Values from experiment

BaCa(CO3)2 (P321, paralstonite) | experimental | density 3.6 g/cm³
SiO2 (amorphous, film, CVD from silane and oxygen at 450 C, contains H) | experimental | density 2.1 g/cm³
NH4Cl (sal ammoniac) | experimental | density 1.5 g/cm³
Li3PO4 (Pmn21, lithiophosphate, measured specific gravity) | experimental | density 2.5 g/cm³
GaTe (438 K) | experimental | density 5.4 g/cm³
RuSe2 (Pa-3, pyrite) | experimental | density 8.2 g/cm³
Fe2O3 (α, hematite) | experimental | density 5.3 g/cm³
AgCuS (Cmcm, stromeyerite, calculated from X-ray cell) | experimental | density 6.3 g/cm³
SiC (ceramic, sintered, typical value) | experimental | density 3.2 g/cm³
Ni3(AsO4)2(H2O)8 (C2/m, annabergite) | experimental | density 3.2 g/cm³
S (gamma, monoclinic, given as specific gravity) | experimental | density 2 g/cm³
FeS2 (pyrite, approximate specific gravity) | experimental | density 5 g/cm³
As (yellow, cubic As4, 291 K) | experimental | density 2 g/cm³
Ba(ClO3)2(H2O) (monoclinic) | experimental | density 3.2 g/cm³
Y6Ge2.5S14 (hexagonal, calculated from X-ray cell) | experimental | density 4 g/cm³
Ti (P63/mmc, α (hcp), 298 K) | experimental | density 4.5 g/cm³